- Re (cph): melting point (experimental) 3186 °C
- P (α-white): melting point (experimental) 44.15 °C
- Ga2S (incongruent): melting point (experimental) 960 °C
- Pb0.37Tl0.63 (γ): melting point (experimental) 379 °C
- GaSb: melting point (experimental) 709.2 °C
- LuBr3: melting point (experimental) 960 °C
- S (rhombic): melting point (experimental) 112.8 °C
- MoF6: melting point (experimental) 17.5 °C